- Fe2SiO4 (at 589 nm, greatest principal value): refractive index (measured) 1.9